formula	unit cell (experimental)
Sb (R-3m, A7 rhombohedral (hexagonal axes))	a = 4.3 Å, c = 11.26 Å